Values from experiment

composition	standard entropy (experimental) [J/(mol K)]
ZnBr2(H2O)2 (Immm, 298 K)	235.1
CaF2 (298 K)	68.83
VC (Fm-3m, NaCl type, 298 K)	28.3
TlSCN (298 K)	163
V2O5 (298.15 K)	130.4
GaCl3 (298.15 K)	135.1
Cd (298 K)	52.03
CsI (298 K)	123.1
NaAlSi2O6(H2O) (analcime, 298.15 K)	232
CaC2 (298 K)	70.7
Fe2O3 (298 K)	87.44
TaF5 (298 K)	171.54
Er (298 K)	73.18
Pr6O11 (α, cubic)	488
KAlSiO4 (kalsilite, 298 K)	134
ZnCl2 (298 K)	112
B4C (298 K)	27.13
AsS (realgar, 298.15 K)	63.5
PbO (red, 298 K)	66.5
CaAl2SiO6 (C2/c, Ca-Tschermak clinopyroxene, 298 K)	138
KClO3 (298 K)	143
S (298 K)	32
FeBr3	174
FeMoO4 (monoclinic, 298 K)	129.3